Cs (bcc, 293 to 313 K) was studied experimentally, and its linear thermal expansion coefficient equals 97 10⁻⁶/K.

As measured, Mg2Al4Si5O18 (ceramic, cordierite, bulk density 2.3 g/cm3, 0-1% water absorption, 298 to 1173 K) is found to have a linear thermal expansion coefficient of 3.7 10⁻⁶/K.

Si3N4 (hexagonal, in the basal plane, 273 to 400 K) was studied experimentally, and its linear thermal expansion coefficient equals 1.1 10⁻⁶/K.

Cr2Mo3O12 (monoclinic, along b, 298 to 723 K) was studied experimentally, and its linear thermal expansion coefficient equals 9.12 10⁻⁶/K.

As measured, Zn2SiO4 (298 to 1273 K) is found to have a linear thermal expansion coefficient of 3.18 10⁻⁶/K.

Al2O3 (ceramic, commercial sintered alumina, 99.7 wt% Al2O3, 293 to 1273 K) was studied experimentally, and its linear thermal expansion coefficient equals 8 10⁻⁶/K.

BeO (fibre) was studied experimentally, and its linear thermal expansion coefficient equals 5.8 10⁻⁶/K.

As measured, AlN (P63mc, wurtzite) is found to have a linear thermal expansion coefficient of 2.9 10⁻⁶/K.

As measured, C (Fd-3m, diamond, CVD diamond, 293 K) is found to have a linear thermal expansion coefficient of 1.05 10⁻⁶/K.

As measured, BeO (ceramic, sintered, density 2.8 g/cm3, 298 to 973 K) is found to have a linear thermal expansion coefficient of 8.4 10⁻⁶/K.

As measured, LaAlO3 is found to have a linear thermal expansion coefficient of 7 10⁻⁶/K.

As measured, KH2PO4 (at 273 or 293 K, along c) is found to have a linear thermal expansion coefficient of 42 10⁻⁶/K.

As measured, ZnSe (373 K) is found to have a linear thermal expansion coefficient of 7.8 10⁻⁶/K.

PbTi0.48Zr0.52O3 (along 1, 400 K) was studied experimentally, and its linear thermal expansion coefficient equals 2 10⁻⁶/K.

As measured, AlSb (cubic) is found to have a linear thermal expansion coefficient of 4 10⁻⁶/K.

As measured, Nb (bcc, 291 to 573 K) is found to have a linear thermal expansion coefficient of 7.31 10⁻⁶/K.